Measured properties

compound, source, Néel temperature [K]
LaVO3 (perovskite), measured, 140